Reported measurements

| composition | static permittivity, experimental |
|---|---|
| MgF2 (film, evaporated film) | 5 |
| S (orthorhombic, at 170 Hz, along b) | 3.85 |
| Bi12PbO19 (ceramic, microwave frequency) | 38.6 |
| Se (amorphous, at 3 cm wavelength) | 6.37 |